Reported measurements

When Na (approximate average value, 277 K) is measured, the density is 0.97 g/cm³.
Researchers measured Gd3Fe5O12 (Ia-3d, powder, garnet, X-ray density, glycine/nitrate ratio 1) and found that its density is 6.47 g/cm³.
When Er6MnGe2S14 (hexagonal, calculated from lattice parameters) is measured, the density is 5.809 g/cm³.
When Ga2S3 is measured, the density is 3.75 g/cm³.
Researchers measured Ni0.85Se (sederholmite (β, nickeline group)) and found that its density is 7.11 g/cm³.
When Ag3Sn (Cu3Ti type (oP8)) is measured, the density is 9.93 g/cm³.
When SrCO3 (strontianite, printed as specific gravity) is measured, the density is 3.75 g/cm³.
When Ga is measured, the density is 5.94 g/cm³.